formula & method & density [g/cm³] \\
\hline
Sr14AlSb11 (tetragonal, X-ray density, 130 K) & experiment & 4.82 \\
Al2O3 (1300 K) & experiment & 3.883 \\
V4AlC2.67 (413 MAX phase, theoretical density from lattice parameters) & experiment & 5.16 \\
TiSi2 (Cmcm, C49) & experiment & 3.9 \\